Values from experiment

composition, source, monoclinic angle β [°]
"Al13Co4 (τ2, C-centred)", measured, 107.97
"Nd3Fe27V2 (Nd3(Fe,Ti)29 type)", measured, 96.85
NaZnSO4F (monoclinic), measured, 113.94
PdP2 (NiP2 type), measured, 111.8
IrSi1.75 (monoclinic), measured, 120.61
(NO)2Ga(NO3)5, measured, 94.46
BCl3NH3 (173 K), measured, 92.09
"Cu2Pb(TeO3)2Cl2 (polycrystal, monoclinic)", measured, 96.416
Na4CdGe2S7 (monoclinic), measured, 90.791
"AgSbS2 (miargyrite, monoclinic)", measured, 98.63
"CaTi0.87Al0.09Fe0.02SiO5 (titanite, natural, undamaged, 298 K)", measured, 113.98
"GaTe (GaTe type, monoclinic)", measured, 104.2
LiBO2 (monoclinic), measured, 115.12
SrCl2(H2O)2 (monoclinic), measured, 105.54
Sb2O5, measured, 105.05
OsGe2 (monoclinic), measured, 119.17
Li3FeF6 (β (β-Li3VF6 type)), measured, 95.3
(S3Se)2(Sb4F17)(SbF6)3 (unconventional B21/c cell), measured, 91.59
"MgSO4(H2O)6 (hexahydrite, monoclinic)", measured, 98.3
"S (γ-S8, monoclinic, 300 K)", measured, 124.89
"ThTi2O6 (synthetic, solid-state reaction at 1610 C)", measured, 118.84
HfS3 (ZrSe3 type), measured, 98.16
KSn2F5 (monoclinic), measured, 90.09
Ba3Ce2(CO3)5F2 (cebaite), measured, 94.6
Na2CuP2O7 (β), measured, 115.15
CoTh(NO3)6(H2O)8, measured, 97
Cs2ZnGe3S8 (monoclinic), measured, 97.706
Tl4GeSe4, measured, 106.54
K2(NpO2)2(SeO4)3(H2O)5.5, measured, 109.5
"NaCa2Mg4Al3Si6O22(OH)2 (pargasite, 298 K)", measured, 105.3
Rb3Cu8Se6, measured, 104.44
"Ti0.511Ni0.485Dy0.004 (B19' martensite, matrix phase of solution-treated 10 at.% Dy alloy, EDS composition, 298 K)", measured, 98.09